Experimental results

Al4.826Si1.174O9.587 (mullite, 22.28 wt% SiO2, grown from melt) by measurement -> unit cell a = 7.59 Å
LaAs (Fm-3m, NaCl type (B1)) by measurement -> unit cell a = 6.13 Å